{"formula": "Sb (ideal, residual resistivity subtracted, 150 K)", "source": "experimental", "resistivity [μΩ cm]": 18}
{"formula": "HoB6 (ceramic, hot-pressed, extrapolated to zero porosity, 298 K)", "source": "experimental", "resistivity [μΩ cm]": 18}
{"formula": "Ni (fcc, 293 K)", "source": "experimental", "resistivity [μΩ cm]": 6.8}
{"formula": "Mn (300 K)", "source": "experimental", "resistivity [μΩ cm]": 144}
{"formula": "Fe (ingot iron, commercial purity)", "source": "experimental", "resistivity [μΩ cm]": 9}
{"formula": "Al84V16 (icosahedral, melt-spun ribbon, minor crystalline Al-V-Si grains, 298 K)", "source": "experimental", "resistivity [μΩ cm]": 77}
{"formula": "K (293 K)", "source": "experimental", "resistivity [μΩ cm]": 6.9}
{"formula": "Pt0.949Os0.051 (5 wt% Os alloy, 293 K)", "source": "experimental", "resistivity [μΩ cm]": 24}
{"formula": "WSi2 (film)", "source": "experimental", "resistivity [μΩ cm]": 31}
{"formula": "ZrN (film, 298 K)", "source": "experimental", "resistivity [μΩ cm]": 12}
{"formula": "La (polycrystal, 573.2 K)", "source": "experimental", "resistivity [μΩ cm]": 83}
{"formula": "Sb (polycrystal, rhombohedral, 295 K)", "source": "experimental", "resistivity [μΩ cm]": 41}
{"formula": "Al (conductivity, 99% pure, 195 K)", "source": "experimental", "resistivity [μΩ cm]": 1.7}
{"formula": "Re (P63/mmc, hcp (A3), 2673 K)", "source": "experimental", "resistivity [μΩ cm]": 110}
{"formula": "Er (at normal temperature, along a)", "source": "experimental", "resistivity [μΩ cm]": 88}
{"formula": "Mg (P63/mmc, HCP, 298 K)", "source": "experimental", "resistivity [μΩ cm]": 4.5}
{"formula": "Ti (1473 K)", "source": "experimental", "resistivity [μΩ cm]": 180}
{"formula": "Zn (400 K)", "source": "experimental", "resistivity [μΩ cm]": 8.4}
{"formula": "UN (Fm-3m, NaCl type, 2000 K)", "source": "experimental", "resistivity [μΩ cm]": 260}
{"formula": "Ag (1200 K)", "source": "experimental", "resistivity [μΩ cm]": 8.1}
{"formula": "Ag (heading says room temperature, text says near 0 C)", "source": "experimental", "resistivity [μΩ cm]": 1.5}
{"formula": "Ag (conductivity)", "source": "experimental", "resistivity [μΩ cm]": 1.6}
{"formula": "V5Si3 (293 K)", "source": "experimental", "resistivity [μΩ cm]": 114}
{"formula": "Al (conductivity, 300 K)", "source": "experimental", "resistivity [μΩ cm]": 3}